Reported measurements

- Cu (commercial purity, electrolytic (ETP), 298 K): Young's modulus (experimental) 120 GPa
- C (Fd-3m, diamond, along [100]): Young's modulus (experimental) 1053 GPa
- Cr3C2: Young's modulus (experimental) 380 GPa
- Mo2Ti2AlC3 (ceramic, 99% dense): Young's modulus (experimental) 374.15 GPa